Experimental results

compound, source, density [g/cm³]
"CaSO4(H2O)2 (gypsum, average for natural mineral samples)", experimental, 2.35
KAlSiO4 (kaliophilite), experimental, 2.6
"Mn3B(PO4)(OH)6 (seamanite, directly measured density)", experimental, 3.08
Y2O3 (theoretical density), experimental, 5.03
"MgSO4(H2O)6 (C2/c, hexahydrite)", experimental, 1.718
Mn (cubic), experimental, 7.43
Eu (298 K), experimental, 5.25
Ca3Al2Si3O12 (grossular (garnet)), experimental, 3.6
"CaF2 (fluorite, specific gravity, rounded)", experimental, 3.2
"Si3N4 (whiskers, typical manufacturer value)", experimental, 3.2
Si (cubic (FCC lattice)), experimental, 2.33
"CaAl2Si4O12(H2O)3.5 (leonhardite, partially dehydrated natural laumontite)", experimental, 2.27
"RbBr (Fm-3m, NaCl structure)", experimental, 3.359
"Ca5Si6O17(H2O)5 (Cc, clinotobermorite-2M (MDO1))", experimental, 2.611
"SiO2 (β-quartz, high-temperature form)", experimental, 2.51
"Al3Zr (I4/mmm, tetragonal)", experimental, 4.1
"GaP (cubic, 293 K)", experimental, 4.1
"H2O (ice, 233 K)", experimental, 0.9228
Al2(SO4)3(H2O)18 (85 K), experimental, 1.7194
"KBiGeS4 (monoclinic, calculated from X-ray cell)", experimental, 4.045
"Al2O3 (polycrystal, continuous fibre (Fibre FP))", experimental, 3.9
"BaMn9O16(OH)4 (psilomelane, specific gravity, natural mineral, 298 K)", experimental, 4.71
S (hexagonal), experimental, 2.21
RbV(SO4)2(H2O)12, experimental, 1.92